{"formula": "ZnAl2O4 (spinel)", "source": "measured", "melting point [°C]": 1950}
{"formula": "P4S10 (congruent)", "source": "measured", "melting point [°C]": 288}
{"formula": "BaZnF4 (Cmc21)", "source": "measured", "melting point [°C]": 785}
{"formula": "UAl2 (congruent, approximate)", "source": "measured", "melting point [°C]": 1590}
{"formula": "CsNH2", "source": "measured", "melting point [°C]": 262}
{"formula": "NaI", "source": "measured", "melting point [°C]": 652}
{"formula": "Th2S3 (approximate)", "source": "measured", "melting point [°C]": 1949}
{"formula": "DyCl3", "source": "measured", "melting point [°C]": 653}
{"formula": "CdF2", "source": "measured", "melting point [°C]": 1075}
{"formula": "Se (grey)", "source": "measured", "melting point [°C]": 220.2}
{"formula": "MnO (manganosite)", "source": "measured", "melting point [°C]": 1840}
{"formula": "Na2Te", "source": "measured", "melting point [°C]": 1035}